compound	resistivity (experimental) [μΩ cm]
Ir0.122Pd0.878 (composition converted from weight percent Ir)	40
V (600 K)	41.1
Be	2.71
Ni0.795Fe0.18Mo0.025	50
Cu0.9513Zn0.0487 (400 K)	3.69
Ti2SC (300 K)	52
Er (polycrystal, 78.2 K)	41
Fe0.717Al0.283 (16 wt% Al, 298 K)	145
Al (Fm-3m, fcc, 293 K)	2.74
Mg0.955Al0.045 (polycrystal, 400 K)	15.2
Mo (273 K)	4.96
Pu (380 K)	145.4
Na0.283Pb0.717 (β, 373 K)	84
In (ideal, residual resistivity subtracted, 250 K)	7.15
Rh (residual resistivity subtracted, 500 K)	9.2
Ag0.3968Pd0.6032 (273 K)	42.2
Sr2FeMoO6 (tetragonal double perovskite, approximate)	400
Pb (298 K)	20.99
Cu0.8926Ni0.1074 (350 K)	14.4
Tc (hcp, 298 K)	18.5
Zn (conductivity, 298 K)	5.88
Np (polycrystal, residual resistivity subtracted, 200 K)	102.5
Ag0.6Pd0.4 (293 K)	20.8
Cu (conductivity, 298 K)	1.7